Values from experiment

Ni (low-temperature limit, calorimetric, 0 K) | experimental | Debye temperature 440 K
PtSb2 (Pa-3, pyrite, approximate, calorimetric, 0 K) | experimental | Debye temperature 330 K
ThNi2.5Al2.5 (polycrystal, calorimetric) | experimental | Debye temperature 395.8 K
Na (from specific heat at very low temperatures, calorimetric) | experimental | Debye temperature 158 K
Cu (effective value at T near half the Debye temperature, calorimetric) | experimental | Debye temperature 310 K
Sn (α, calorimetric, 0 K) | experimental | Debye temperature 236 K
As (from data near half the Debye temperature, calorimetric) | experimental | Debye temperature 275 K
Ar (solid, calorimetric) | experimental | Debye temperature 85 K
V | experimental | Debye temperature 380 K
PbF2 (cubic) | experimental | Debye temperature 219 K
Ni | experimental | Debye temperature 450 K
ZnGeP2 (I-42d, chalcopyrite, 0 K value, calorimetric) | experimental | Debye temperature 428 K
Cu0.65Ti0.35 (amorphous, melt-spun ribbon, from low-temperature T^3 term, calorimetric) | experimental | Debye temperature 325 K
Ge (limit T to 0 K, calorimetric) | experimental | Debye temperature 371 K
Ta0.10W0.90 (Im-3m, A2 (bcc), low-temperature limit, calorimetric) | experimental | Debye temperature 368 K
Er (at T about half the Debye temperature, calorimetric) | experimental | Debye temperature 165 K